Laboratory data

By experiment, one obtains for TaC (ceramic, 98% dense, sintered) a microindentation hardness of 15.7 GPa. Measurements on Fe35Ni25Co15Cr20Al5 (polycrystal, fcc, as cast) yield a microindentation hardness of 2 GPa. Measurements on Fe3C (rhombic) yield a microindentation hardness of 10.8 GPa. Measurements on NbC (293 K) yield a microindentation hardness of 20.5 GPa. Measurements on ZrB2 yield a microindentation hardness of 22.54 GPa. By experiment, one obtains for SiC (F-43m, 3C, 300 K) a microindentation hardness of 29 GPa. Measurements on TiB2 (ceramic, hot-pressed, 98% dense, load 9.8 N, 573 K) yield a microindentation hardness of 15.1 GPa. Measurements on Te (average) yield a microindentation hardness of 0.568 GPa. Measurements on TiO2 (ceramic, load 0.49 N, hot-pressed at 1723 K, fired at 1473 K) yield a microindentation hardness of 10.75 GPa. By experiment, one obtains for CuGaTe2 (I-42d, chalcopyrite) a microindentation hardness of 3.5 GPa. Measurements on BN (cubic, approximate) yield a microindentation hardness of 40 GPa. Measurements on CuInSe2 yield a microindentation hardness of 2.5 GPa.